Values from experiment

Researchers measured Pb (approximate, near room temperature, 298 K) and found that its thermal conductivity is 35 W/(m K). When Cu (99.999% pure, annealed, 80 K) is measured, the thermal conductivity is 590 W/(m K).